Values from experiment

According to lab measurements, Mo (wire, along its axis) has a Young's modulus of 370 GPa.

In the laboratory, Al (polycrystal, piping material, 75 K) shows a Young's modulus of 77.9 GPa.

In the laboratory, Sn (tetragonal) shows a Young's modulus of 51 GPa.

In the laboratory, Bi2Te3 (R-3m, film, rhombohedral, c-axis textured, deposited at 225 °C, 24 nm crystallites) shows a Young's modulus of 125.2 GPa.

According to lab measurements, Mo (wire) has a Young's modulus of 353 GPa.

In the laboratory, Mg (P63/mmc, hcp) shows a Young's modulus of 44.8 GPa.

According to lab measurements, MgAl2O4 (Fd-3m, polycrystal, spinel) has a Young's modulus of 273 GPa.

In the laboratory, Co (polycrystal, cast, 99.9% Co) shows a Young's modulus of 196 GPa.